Experimental results

[measured] Ta (bcc): melting point = 2980 °C
[measured] TiC (cubic, listed as melting or decomposition): melting point = 3065 °C